Tl3NbS4 is characterized by a band gap of 2.58 eV.

The conduction band of Pb2P2S6 lies 2.57 eV above its valence band.

HfS2 is a semiconductor. Its band gap is 1.96 eV.

What is the band gap of ZnBaOS? It is 3.9 eV.

EuS has a band gap of 1.65 eV.

Tl2S is known to have a band gap of 1.2 eV.